Laboratory data

- Cr2(MoO4)3 (orthorhombic Sc2(WO4)3 type, along c, 723 to 1073 K): linear thermal expansion coefficient (experimental) -1.738 10⁻⁶/K
- SiC (CVD material, 273 K): linear thermal expansion coefficient (experimental) 2.2 10⁻⁶/K
- NaAlSi2O6 (jadeite, along b, 297 to 1073 K): linear thermal expansion coefficient (experimental) 10 10⁻⁶/K
- Y0.7Ca0.3MnO3 (perovskite): linear thermal expansion coefficient (experimental) 7 10⁻⁶/K
- WC (hexagonal, in the basal plane, 273 to 2673 K): linear thermal expansion coefficient (experimental) 5.2 10⁻⁶/K
- LiF (cubic): linear thermal expansion coefficient (experimental) 34.4 10⁻⁶/K
- GaN (hexagonal, used for in-plane mismatch): linear thermal expansion coefficient (experimental) 5.59 10⁻⁶/K
- Al2O3 (hexagonal): linear thermal expansion coefficient (experimental) 8.3 10⁻⁶/K
- FeAl (Pm-3m, B2): linear thermal expansion coefficient (experimental) 21.5 10⁻⁶/K
- Ni3Al (Pm-3m, L1_2, smoothed values, 500 K): linear thermal expansion coefficient (experimental) 13.5 10⁻⁶/K
- YBa2Cu3O7 (optimal oxygen content, O7-δ, along b, 293 K): linear thermal expansion coefficient (experimental) 10 10⁻⁶/K
- WC (polycrystal, 298 to 1273 K): linear thermal expansion coefficient (experimental) 4.9 10⁻⁶/K